composition, source, Schottky barrier for electrons [eV]
"SiC (P63mc, 4H, n-type, before anneal, with Ti0.58W0.42)", lab-measured, 1.2
"GaAs ((110) face, n-type, atomically clean surface, with In, 300 K)", lab-measured, 0.76
"Si (n-type, with NbSi2)", lab-measured, 0.62
"SiO2 (amorphous, film, with Mg)", lab-measured, 2.2
"Si ((100) face, n-type Si, polycrystalline metal, with PtSi)", lab-measured, 0.9
"GaAs (n-type, HCl:H2O cleaned, contact annealed at 350 C, with Ti)", lab-measured, 0.82
"GaN (n-type, ion sputtered and annealed, with Mg)", lab-measured, 0.77
"InP (n-type, Pd/Ti bilayer contact, with Ti)", lab-measured, 0.35
"InP (n-type; average where reported values spread, with Al, 300 K)", lab-measured, 0.5
"ZnO (film, mean barrier of Gaussian-distributed barrier heights, extrapolated to 0 K, with Pd)", lab-measured, 1.1
"GaAs ((110) face, n-type, cleaved in situ, with Ni)", lab-measured, 0.77
"ZnO ((000-1) face, 30 min remote oxygen plasma clean, ideality factor above 5, with Au, 298 K)", lab-measured, 0.44
"ZnS (with Mg, 300 K)", lab-measured, 0.82
"CdS (with Cu, 300 K)", lab-measured, 0.5
"SiC (P63mc, 6H, n-type, unannealed epitaxial contact, with Ti)", lab-measured, 0.79
"SiC (P63mc, 6H, n-type, with Ni)", lab-measured, 1.6